Laboratory data

## NaYSiO4 (at 589 nm, along c)
Lab-measured results
refractive index: 1.804

## Ti (at 10600 nm, 298 K)
Lab-measured results
refractive index: 8.24

## H2O (at 589 nm, ice I, hexagonal, in the basal plane, 270 K)
Lab-measured results
refractive index: 1.3091

## TiO2 (film, at 1550 nm, 298 K)
Lab-measured results
refractive index: 2.2

## Sr2SiO4 (Pnma, at 589 nm, orthorhombic, least principal value)
Lab-measured results
refractive index: 1.7275

## Ge (at 10000 nm, mean of ten samples, 293 K)
Lab-measured results
refractive index: 4.0032

## ZrSiO4 (at 589 nm, zircon, along c)
Lab-measured results
refractive index: 2.02

## BaSiO3 (at 486.1 nm, orthorhombic, greatest principal value)
Lab-measured results
refractive index: 1.688